Experiment gives MgO (approximate value, optical measurements) an optical gap of 7.5 eV.
Experiments find that Ga0.89N0.66O0.34 (P63mc, powder, wurtzite, approximate absorption edge, gallium-deficient oxynitride without Zn, diffuse reflectance) has an optical gap of 3.0 eV.
Experiment gives Bi2S3 (film, direct allowed transition, nanocrystalline as-deposited film, photoconductivity spectral response) an optical gap of 1.3 eV.
Experiments find that LaF3 (host band transition energy) has an optical gap of 10.51 eV.
Experiment gives Ca5Mg4(VO4)6 (powder, undoped, UV-vis diffuse reflectance) an optical gap of 2.59 eV.
Experiment gives ZnS (film, chemical bath deposited) an optical gap of 3.53 eV.
Experiments find that BaHf0.5Ti0.5O3 (amorphous, film, spectroscopic ellipsometry) has an optical gap of 4.6 eV.
Experiment gives TiO2 (film, anatase, direct, from squared SPV spectrum, reactively sputtered, surface photovoltage spectroscopy) an optical gap of 3.28 eV.
Experiment gives Bi2GaNbO7 (powder, diffuse reflectance) an optical gap of 2.75 eV.
Experiments find that CuCrO2 (film, delafossite, undoped, CVD) has an optical gap of 3.2 eV.
Experiment gives ZnO (film, nanostructured film, hydrothermally grown, calcined at 500 C, Tauc plot, 298 K) an optical gap of 3.3 eV.
Experiment gives ZrO2 (P21/c, monoclinic) an optical gap of 5.83 eV.
Experiments find that TiO2 (film, indirect, sputtered at 300 W, anatase or anatase-rutile mixture, Tauc plot) has an optical gap of 3.11 eV.
Experiment gives Ge2Sb2Te5 (cubic) an optical gap of 0.5 eV.
Experiments find that ZnS (film, cubic, layer in ZnSe/ZnS bilayer, optical transmission) has an optical gap of 3.65 eV.
Experiments find that ZnO (film, direct, annealed at 473 K, Tauc plot) has an optical gap of 3.3 eV.
Experiments find that CdS0.64Te0.36 (film, direct, co-sputtered film, Tauc plot) has an optical gap of 1.8 eV.
Experiments find that As2S3 (amorphous, film, spin-coated, UV photo-annealed 3 h, As-rich by EDX, Tauc plot) has an optical gap of 2.27 eV.
Experiments find that SnO2 (tetragonal, absorption edge, (001) wafer 0.5 mm thick, optical transmittance, in the basal plane) has an optical gap of 3.47 eV.
Experiments find that Zn0.99Co0.01O (P63mc, film, wurtzite, sol-gel dip-coated, 1 at.% Co, UV-Vis spectroscopy) has an optical gap of 3.2 eV.
Experiments find that Ag2S (powder, direct-transition Tauc fit, coarse-crystalline powder, about 500 nm particles, diffuse reflectance) has an optical gap of 0.88 eV.
Experiment gives CdS (film, direct, as deposited, chemical bath pH 10.2, optical transmission) an optical gap of 2.43 eV.
Experiment gives ZnO (film, SILAR film annealed in air, UV absorption) an optical gap of 3.3 eV.
Experiment gives Cu5Sn2S7 (film, slight Cu2-xS impurity, Tauc plot, 298 K) an optical gap of 1.45 eV.